Experimental results

Experiments find that SrO (298.15 K) has a heat capacity of 45 J/(mol K).
Experiments find that InSb (F-43m, zincblende, 298 K) has a heat capacity of 49 J/(mol K).
Experiments find that Th3N4 (298.15 K) has a heat capacity of 147 J/(mol K).
Experiment gives MgTi2O5 (298 K) a heat capacity of 147 J/(mol K).
Experiment gives Pr (298 K) a heat capacity of 27 J/(mol K).
Experiments find that SiO2 (amorphous, 300 K) has a heat capacity of 43 J/(mol K).
Experiments find that PdTe (P63/mmc, kotulskite, 298.15 K) has a heat capacity of 51 J/(mol K).
Experiments find that MgCl2(H2O)2 (295 K) has a heat capacity of 158 J/(mol K).
Experiments find that Au has a heat capacity of 24 J/(mol K).
Experiment gives Y3Al5O12 (cubic) a heat capacity of 372 J/(mol K).
Experiment gives BN a heat capacity of 20 J/(mol K).
Experiments find that CaSO4 has a heat capacity of 106 J/(mol K).
Experiment gives Ag (historical 1819 measurement) a heat capacity of 25 J/(mol K).
Experiments find that SiO2 (amorphous) has a heat capacity of 44 J/(mol K).
Experiments find that LiCl (272.31 K) has a heat capacity of 47 J/(mol K).
Experiments find that Cu0.53Ni0.47 (constantan, 55/45 by weight, 300 K) has a heat capacity of 24 J/(mol K).
Experiments find that CaMg(CO3)2 (R-3, powder, dolomite, 297.89 K) has a heat capacity of 158 J/(mol K).
Experiment gives Ti (mean over 0-100 C, 273 to 373 K) a heat capacity of 25 J/(mol K).
Experiment gives TaC (Fm-3m, rock salt (B1), 298 K) a heat capacity of 37 J/(mol K).
Experiment gives Zr (hexagonal, 273 to 373 K) a heat capacity of 27 J/(mol K).
Experiments find that Al2O3 has a heat capacity of 84 J/(mol K).
Experiment gives Si (Fd-3m, diamond, mean value, 99.2% Si, 273 to 373 K) a heat capacity of 21 J/(mol K).
Experiment gives ThO2 (305 K) a heat capacity of 60 J/(mol K).
Experiment gives CaCO3 (298 K) a heat capacity of 82 J/(mol K).